Values from experiment

composition & method & linear thermal expansion coefficient [10⁻⁶/K] \\
\hline
Gd2O3 (Ia-3, C-type rare earth, approximate, common value for several rare-earth oxides, 298 to 933 K) & experiment & 8.1 \\
Sn (white, 293 K) & experiment & 23 \\
AgI (in the basal plane, 313 K) & experiment & 0.65 \\
Y2O3 (approximate, one value for several rare-earth oxides, 298 to 933 K) & experiment & 8.1 \\
ThCl4 (I41/a, tetragonal, 293 to 423 K) & experiment & 30 \\
Ti3SiC2 (312 MAX phase, along a) & experiment & 8.9 \\
Ta (bcc) & experiment & 6.3 \\
SiO2 (amorphous, film, undoped) & experiment & 0.6 \\
Al6Si2O13 (ceramic, mullite, along b, 1573 to 1873 K) & experiment & 10 \\
WC (along a) & experiment & 3.8 \\
HfB2 (ceramic, hexagonal) & experiment & 5.7 \\
Pt (273 to 873 K) & experiment & 9.7 \\
Mg2Al4Si5O18 (ceramic, cordierite, commercial ceramic, density 2.40 g/cm3, zero porosity, 293 K) & experiment & 3 \\
HfO2 (monoclinic, along c, 301 to 1371 K) & experiment & 12 \\
BN (ceramic, hot-pressed, perpendicular to pressing direction, 573 K) & experiment & 0.59 \\
Al2O3 (ceramic, hot pressed, 298 K) & experiment & 7.5 \\
La2Mo1.7W0.3O9 (ceramic, 623 to 1073 K) & experiment & 20 \\
TiC0.79 (298 to 1273 K) & experiment & 8.3 \\
CaSO4(H2O)2 (gypsum, 273 to 373 K) & experiment & 25 \\
Fe (cubic, 298 K) & experiment & 12 \\
La0.8Sr0.2MnO3 (298 to 1273 K) & experiment & 12 \\
Ni75Al19Nb6 (1273 to 1473 K) & experiment & 19 \\
Cr3C2 (Pnma, orthorhombic D5_10 type, 298 to 393 K) & experiment & 8.8 \\
TiC (ceramic, 298 to 1073 K) & experiment & 6.9 \\
ZrB2 (along c) & experiment & 6.9 \\
SiO2 (tridymite, well-ordered tridymite S, after H3PO4 treatment, mean over axes, 573 to 733 K) & experiment & 37 \\
Si (cubic) & experiment & 3 \\
As2S3 (amorphous, 298 K) & experiment & 25 \\
Cu (cast pure copper) & experiment & 17 \\
Co (293 K) & experiment & 12 \\
Tm (P63/mmc, hcp, along c, 297 K) & experiment & 22 \\
C (graphite, in the basal plane, 673 K) & experiment & 0 \\